Task: give the experimental result for Tb (antiferromagnetic to paramagnetic transition).
Answer: Néel temperature 230 K